Laboratory data

## CaO
Experimental results
elastic constant C11: 226 GPa

## Al2U
Experimental results
elastic constant C11: 170 GPa